| compound | hyperfine field [kOe], measured |
|---|---|
| Fe0.3Be0.7 (P63/mmc, MgZn2 type, Fe site with 4 Fe neighbours, for Fe) | 175 |
| Eu6Cd5 (for Eu, 4.2 K) | 150 |
| Fe3B (crystalline compound, highest-field of three inequivalent Fe sites, for Fe) | 300 |
| PtMnSb (for Sb) | 280 |
| Fe3Al (Fm-3m, DO3, D site, eight Fe nearest neighbours, for Fe, 298 K) | 294 |
| ErNi2Sn2 (tetragonal, transferred field at Sn site, Sn-Ni disordered sample, for Sn, 4.2 K) | 11 |
| HoFeO3 (distorted perovskite, extrapolated to 0 K, for Fe, 0 K) | 548 |
| Fe2O3 (α (hematite), for Fe, 298 K) | 518 |
| EuTe (Fm-3m, rock-salt, saturation value, Eu2+, Eu-151, for Eu) | 242 |
| MnF2 (internal field, antiferromagnetic state, near 0 K, for F) | 40 |
| La0.24Fe0.76 (amorphous, film, approximate, for Fe) | 300 |
| SrFe2Cr10O19 (4f1 site, approximate, for Fe, 77 K) | 440 |